Experimental results

When Li2MnSiO4 (Pmnb orthorhombic) is measured, the unit cell is a = 6.307 Å, b = 10.754 Å, c = 5.009 Å.

Researchers measured Zn and found that its unit cell is a = 2.665 Å, c = 4.946 Å.